Laboratory data

composition	activation energy of ionic conduction (measured) [eV]
Al10.34Mg0.66O17(H3O)1.66 (β-alumina, for H)	0.6
(ZrO2)0.9(Sc2O3)0.1 (ceramic, cubic stabilised zirconia, for O)	0.65
TeO2 (paratellurite, extrinsic, below 400 C, for O, along c)	0.54
KCl (intrinsic, for Cl)	2.4
LiHf2(PO4)3 (rhombohedral NASICON, total conductivity, approximate value, for Li)	0.45
H3Sb3P2O14(H2O)6 (for H)	0.43
Li4P2S7 (amorphous, glass, for Li)	0.36
Li6SrLa2Bi2O12 (garnet, for Li)	0.42
Sr0.53La0.47F2.47 (fluorite, for F)	0.68
NaPS3 (amorphous, melt-quenched glass, for Na)	0.54
SiO2 (amorphous, ions diffused into fused silica, for K)	1.4
SiO2 (amorphous, fused quartz, atmospheric pressure)	0.88
La0.9Sr0.1In0.8Mg0.2O2.85 (ceramic, orthorhombic GdFeO3 type, from total electrical conductivity, for O)	0.83
Na2GeO3 (amorphous, glass, dc conductivity, for Na)	0.69
LiAl11O17 (β-alumina, for Li)	0.24